| Crystal | Gap (eV) |
|---|---|
| URu₂Al₁₀ | 0 |
| UFe₄P₁₂ | 0.05 |